In the laboratory, Al (99.9+ purity, 293 K) shows a linear thermal expansion coefficient of 22.5 10⁻⁶/K. In the laboratory, CoF2 (P42/mnm, rutile, along c, 803 K) shows a linear thermal expansion coefficient of 12.4 10⁻⁶/K. In the laboratory, Al (99.5% purity, 293 to 373 K) shows a linear thermal expansion coefficient of 23 10⁻⁶/K. In the laboratory, VC0.42 (hexagonal, 298 to 1273 K) shows a linear thermal expansion coefficient of 6.72 10⁻⁶/K. In the laboratory, Al2O3 (in the basal plane, 1200 K) shows a linear thermal expansion coefficient of 7.973 10⁻⁶/K. In the laboratory, Be2C (antifluorite, 311 to 1255 K) shows a linear thermal expansion coefficient of 10.8 10⁻⁶/K. In the laboratory, Cr7C3 (film, hexagonal) shows a linear thermal expansion coefficient of 10.6 10⁻⁶/K. In the laboratory, MgSiO3 (clinoenstatite, mean linear, 373 to 563 K) shows a linear thermal expansion coefficient of 7.8 10⁻⁶/K. In the laboratory, GaAs shows a linear thermal expansion coefficient of 6.96 10⁻⁶/K. In the laboratory, Pu (Fm-3m, δ) shows a linear thermal expansion coefficient of -10 10⁻⁶/K. In the laboratory, MgSiO3 (P21/c, clinoenstatite, 573 to 973 K) shows a linear thermal expansion coefficient of 13.5 10⁻⁶/K. According to lab measurements, Co (P63/mmc, polycrystal, hcp, 600 K) has a linear thermal expansion coefficient of 15.3 10⁻⁶/K. According to lab measurements, RbHSO4 (along c, 100 K) has a linear thermal expansion coefficient of 35 10⁻⁶/K. In the laboratory, ScF3 (298 K) shows a linear thermal expansion coefficient of -8 10⁻⁶/K. According to lab measurements, SiO2 (quartz, in the basal plane, 75 K) has a linear thermal expansion coefficient of 5.7 10⁻⁶/K. In the laboratory, AgCl (cerargyrite, 293 K) shows a linear thermal expansion coefficient of 31 10⁻⁶/K.